Cu3Au | experimental | melting point 925 °C
NO2F (solid) | experimental | melting point -166 °C
Cu | experimental | melting point 1081 °C
LiBi (incongruent) | experimental | melting point 415 °C